formula & method & refractive index \\
\hline
SrB6O10(H2O)4 (P21/c, at 589 nm, tunellite, middle principal value) & experiment & 1.5 \\
BeAl2O4 (at 589 nm, chrysoberyl, single listed index) & experiment & 1.8 \\
AlN (approximate, nearly constant over 400-600 nm) & experiment & 2.2 \\
KAl3Si3O10(OH)2 (at 589 nm, muscovite, Fe-free, greatest principal value) & experiment & 1.6 \\
YPO4 (I41/amd, at 589 nm, xenotime, natural mineral, along c) & experiment & 1.8 \\
Pb0.8Sn0.2Te (below the absorption edge) & experiment & 6.8 \\
BaSO4 (Pnma, at 589 nm, baryte, natural, about 3% Sr, middle principal value) & experiment & 1.6 \\
ZnSiAs2 (I-42d, at 700 nm, along c) & experiment & 3.6 \\
Ca2Al1.5Mn1.5(SiO4)3OH (at 589 nm, piemontite, middle principal value) & experiment & 1.8 \\
As2Se3 (amorphous, at 7000 nm) & experiment & 2.8 \\
KCl (film, infrared) & experiment & 1.4 \\
CaH4(PO4)2 (at 589 nm, greatest principal value) & experiment & 1.6 \\
ZnF2(H2O)4 (at 589 nm, least principal value) & experiment & 1.5 \\
Mg3B7O13Cl (at 589 nm, greatest principal value) & experiment & 1.7 \\
Na4Ca3Al10O20 (at 589 nm, middle principal value) & experiment & 1.6 \\
Ba2Si3O8 (at 589 nm, greatest principal value) & experiment & 1.6 \\
KBr (nominal value for infrared window) & experiment & 1.5 \\
CaCO3 (R-3c, at 396 nm, calcite, relative to air, along c) & experiment & 1.5 \\
MnFe2(PO4)2(OH)2(H2O)8 (P-1, at 589 nm, stewartite, least principal value) & experiment & 1.6 \\
ZnSeO4(H2O)6 (at 434 nm, along c) & experiment & 1.5 \\
Ca(BO2)2(H2O)6 (at 589 nm, tetragonal, in the basal plane) & experiment & 1.5 \\
PbFe2(AsO4)2(OH)2 (Cccm, at 589 nm, carminite, least principal value) & experiment & 2.1 \\
SrSO4 (at 589 nm, celestite, greatest principal value) & experiment & 1.6 \\
S (at 508 nm, α, orthorhombic, least principal value) & experiment & 2 \\
ZnS (powder, pigment, direction-averaged) & experiment & 2.4 \\
Gd2SiO5 (Ce-activated, 298 K) & experiment & 1.9 \\
BaTiO3 (P4mm, at 514.5 nm, tetragonal, in the basal plane, 291.65 K) & experiment & 2.5 \\
K2Zn(SO4)2(H2O)6 (at 718 nm, least principal value) & experiment & 1.5 \\
GaAs (at 3000 nm, 293 K) & experiment & 3.3 \\
In0.2Ga0.8As (at 1300 nm) & experiment & 3.5 \\
BeO (bromellite, birefringent) & experiment & 1.7 \\
NaMnSi2O6 (C2/c, at 589 nm, namansilite (pyroxene), natural mineral, greatest principal value) & experiment & 1.8 \\